Measured properties

composition & method & work function [eV] \\
\hline
SrB6 (effective Richardson value with fitted prefactor A) & experiment & 2.67 \\
W ((112) face, Richardson work function, from slope of Richardson plot) & experiment & 4.65 \\
Ta (bcc) & experiment & 4.19 \\
Cr (average of literature values) & experiment & 4.6 \\
W ((722) face, recrystallized drawn wire, 298 K) & experiment & 4.43 \\
Ag (99.99% pure, degassed at 5e-8 Torr) & experiment & 4.03 \\
Rh (value at 0 K) & experiment & 4.8 \\
Ru ((0001) face) & experiment & 5.4 \\
W (Richardson value) & experiment & 4.54 \\
Cs2O (apparent, from Richardson plot) & experiment & 0.75 \\
W ((511) face, recrystallized drawn wire, 298 K) & experiment & 4.35 \\
W ((110) face, clean surface) & experiment & 5.25 \\
SrO (Richardson constant A = 6.9 A/cm2/K2) & experiment & 1.99 \\
MgO (effective thermionic work function at T, 1400 K) & experiment & 4.4 \\
Tl (P63/mmc, hcp) & experiment & 3.76 \\
C (Richardson value) & experiment & 4.5 \\
Mo (approximate value) & experiment & 4.6 \\
Cu (approximate) & experiment & 4.48 \\
Pb (Fm-3m, A1 (fcc)) & experiment & 4.02 \\
Ga (pseudotetragonal) & experiment & 3.96 \\
GaP & experiment & 4.8 \\
HfC (polycrystal, effective work function for A = 120 A/cm2/K2, vacuum hot-pressed, 1800 K) & experiment & 4.15 \\
Nd2O3 (apparent, from Richardson plot) & experiment & 2.3 \\
BaB6 (effective Richardson value) & experiment & 3.5 \\